Experimental results

Measurements on TiO2 (film, 2p1/2, component in anodic oxide coating on Ti-Ag, for Ti) yield a core-level binding energy of 464 eV.